Measured properties

## CePO4 (P21/c, monazite type, average over ninefold coordination, for Ce-O)
Measured results
bond length: 2.55 Å

## Th2N2Bi (I4/mmm, U2N2Sb type, body-centered tetragonal, for Th-Bi)
Measured results
bond length: 3.58 Å

## SiC (for Si-C)
Measured results
bond length: 1.88 Å

## Cu2Cl(OH)3 (Pnma, atacamite, shortest Cu-O, Cu(1) site, for Cu-O)
Measured results
bond length: 1.94 Å

## BaSnF4 (tetragonal, fluorite-derived, shortest of three Ba-F distances, for Ba-F)
Measured results
bond length: 2.626 Å

## K3TlCl6(H2O)2 (for Tl-Cl)
Measured results
bond length: 2.56 Å

## VO2 (P42/mnm, rutile, mean over VO6 octahedron, above the phase transition, for V-O)
Measured results
bond length: 1.925 Å

## Ce(IO3)4(H2O) (shortest of four listed I-O distances, for I-O)
Measured results
bond length: 1.8 Å

## Bi3Mn4O12(NO3) (P3, powder, Bi(1)-O(1), for Bi-O)
Measured results
bond length: 2.29 Å

## Tl2O3 (Ia-3, C-type rare-earth sesquioxide, average over irregular six-fold coordination, for Tl-O)
Measured results
bond length: 2.26 Å

## NbN (Fm-3m, rocksalt, for Nb-N)
Measured results
bond length: 2.21 Å

## SrYb2O4 (Pnma, CaFe2O4 type, shortest of several, for Yb-O)
Measured results
bond length: 2.19 Å